When Bi0.44Na0.44Pb0.12TiO3 (ceramic, poled, eps33 at constant stress) is measured, the static permittivity is 410.
Researchers measured La2Hf2O7 (amorphous, film, approximate, MBD film on Si) and found that its static permittivity is 18.
Researchers measured NaAlSi2O6(H2O) (analcime, at radio frequency) and found that its static permittivity is 5.88.
When Na0.5K0.5NbO3 (ceramic) is measured, the static permittivity is 496.
Researchers measured LiNbO3 (unclamped, in the basal plane) and found that its static permittivity is 78.
When BaBi2Ta2O9 (layer-perovskite, bulk material) is measured, the static permittivity is 400.
Researchers measured FeO (at 2 MHz, 298 K) and found that its static permittivity is 14.2.
Researchers measured SiO2 (amorphous, dense silica) and found that its static permittivity is 3.8.
Researchers measured La3Ta0.5Ga5.3Al0.2O14 (P321, langasite type, along a, 298 K) and found that its static permittivity is 21.
When SrBi4Ti4O15 (ceramic, at 1 kHz) is measured, the static permittivity is 152.
When TiO2 (P42/mnm, rutile, microwave substrate) is measured, the static permittivity is 85.
When Ti0.5Si0.5O2 (film, sol-gel film calcined at 600 C, 0.5 kHz to 13 MHz, approximate) is measured, the static permittivity is 23.
Researchers measured Li2TiO3 (ceramic, microwave frequency, sintered with LiF aid) and found that its static permittivity is 24.01.
Researchers measured CaBi4Ti3.95Nb0.05O15 (ceramic, 0.2 wt% Mn-doped) and found that its static permittivity is 99.
When ZnCO3 (smithsonite, in the basal plane, 298 K) is measured, the static permittivity is 9.3.
When Al2O3 (ceramic, at 1 MHz) is measured, the static permittivity is 9.4.
Researchers measured BaTiO3 (ceramic, poled, constant stress, along poling direction) and found that its static permittivity is 1700.
Researchers measured MoSe2 (2H, in the basal plane) and found that its static permittivity is 17.8.
When SiO2 (amorphous, film) is measured, the static permittivity is 4.
When C (polycrystal, diamond, CVD, at 145 GHz, 293 K) is measured, the static permittivity is 5.7.
Researchers measured ZnO and found that its static permittivity is 8.33.
When Ba0.6Sr0.4TiO3 (film, 5 mol% Mg-doped, at 9.495 GHz, zero bias, on MgO(100)) is measured, the static permittivity is 362.
When BaSO4 (Pnma, barite, at 1 MHz) is measured, the static permittivity is 10.03.
Researchers measured SiO2 (amorphous, at 8600 MHz, high-hydroxyl low-alkali silica, 573 K) and found that its static permittivity is 3.78.
When PbZr0.25Ti0.75O3 (film, sol-gel film, at 33 Hz, 298 K) is measured, the static permittivity is 350.
Researchers measured SiO2 (quartz, 293 K) and found that its static permittivity is 4.3.
When BaTiTa4O13 (ceramic, at 4.6 GHz) is measured, the static permittivity is 46.
Researchers measured SiO2 (α-quartz, constant strain (clamped), along a) and found that its static permittivity is 4.42.
Researchers measured Al2O3 (sapphire, microwave substrate, anisotropic) and found that its static permittivity is 9.4.
When Ca2Nb2O7 (at 50 MHz, approximate, along b, 298 K) is measured, the static permittivity is 45.
Researchers measured BaTiO3 (tetragonal, free (constant stress), single-domain, along c, 298 K) and found that its static permittivity is 168.
Researchers measured GaSb (F-43m, zincblende) and found that its static permittivity is 15.2.